formula & method & activation energy of diffusion [kJ/mol] \\
\hline
Al2O3 (polycrystal, inferred from creep, for Al) & experiment & 585 \\